Experiment gives Nb0.9967N0.0033 (0.33 at.% N in Nb) a superconducting temperature of 9.12 K. Experiments find that Nd1.85Ce0.15CuO4 has a superconducting temperature of 20 K. Experiment gives SrTiO3 (sample-dependent) a superconducting temperature of 0.33 K. Experiment gives Zn a superconducting temperature of 0.82 K.